Values from experiment

Measurements on As2O3 (amorphous) yield a Poisson's ratio of 0.32.

By experiment, one obtains for Cu (commercially pure) a Poisson's ratio of 0.36.

Measurements on NaCl (polycrystal, cubic, polycrystal average from single-crystal data, 293 K) yield a Poisson's ratio of 0.25.

Measurements on K2.8Li1.55Nb5.11O15 (tetragonal, Hill average of single-crystal constants, adiabatic, 298 K) yield a Poisson's ratio of 0.234.

By experiment, one obtains for Si3N4 (amorphous, film) a Poisson's ratio of 0.22.

By experiment, one obtains for AgBr (Fm-3m, rock salt, Hill average of single-crystal constants, 298 K) a Poisson's ratio of 0.398.

By experiment, one obtains for Ni (polycrystal, commercially pure nickel, grade Ni200, 573 K) a Poisson's ratio of 0.29.

Measurements on Al2O3 (ceramic, nominal 99.9% Al2O3, typical value, 298 K) yield a Poisson's ratio of 0.22.

Measurements on Si3N4 (ceramic, hot pressed with sintering additives, 99-100% dense) yield a Poisson's ratio of 0.27.

By experiment, one obtains for Se (amorphous, derived from measured elastic constants) a Poisson's ratio of 0.327.

By experiment, one obtains for MgF2 a Poisson's ratio of 0.269.

Measurements on Tb yield a Poisson's ratio of 0.264.

Measurements on Zr (α) yield a Poisson's ratio of 0.35.

Measurements on C (Fd-3m, diamond, natural diamond) yield a Poisson's ratio of 0.07.

Measurements on C (amorphous, amorphous carbon) yield a Poisson's ratio of 0.187.

By experiment, one obtains for Si (in-plane, (111) wafer) a Poisson's ratio of 0.262.

By experiment, one obtains for Tl (P63/mmc, α-Tl, hcp) a Poisson's ratio of 0.45.

By experiment, one obtains for PbI2 (P-3m1, CdI2 type, Hill average of single-crystal elastic constants, 298 K) a Poisson's ratio of 0.313.

Measurements on Si yield a Poisson's ratio of 0.214.

By experiment, one obtains for W (bcc) a Poisson's ratio of 0.28.

By experiment, one obtains for SiC (ceramic, pressureless sintered) a Poisson's ratio of 0.16.

By experiment, one obtains for Al (polycrystal, rolled) a Poisson's ratio of 0.36.

Measurements on Au (fcc, load along [110], transverse strain along [1-10]; from measured elastic constants, along [110], 300 K) yield a Poisson's ratio of -0.032.

Measurements on KBr yield a Poisson's ratio of 0.3.

By experiment, one obtains for SiO2 (amorphous, silica optical fibre) a Poisson's ratio of 0.17.

Measurements on Pb yield a Poisson's ratio of 0.431.

Measurements on NaCl (adiabatic, Hill average of single-crystal elastic constants, 298 K) yield a Poisson's ratio of 0.252.

Measurements on Fe ((111) face, in-plane ratio of (111) plane, from elastic compliances) yield a Poisson's ratio of 0.383.

By experiment, one obtains for W (Im-3m, bcc) a Poisson's ratio of 0.299.

Measurements on Zn (polycrystal, polycrystalline average) yield a Poisson's ratio of 0.24.

Measurements on Mg2SiO4 (forsterite) yield a Poisson's ratio of 0.242.

Measurements on Al2O3 (ceramic, grain size 10-12 microns) yield a Poisson's ratio of 0.22.